ThSiO4 (α, tetragonal, along a, 573 K) was studied experimentally, and its linear thermal expansion coefficient equals 3 10⁻⁶/K. GaSb (800 K) was studied experimentally, and its linear thermal expansion coefficient equals 7.3 10⁻⁶/K.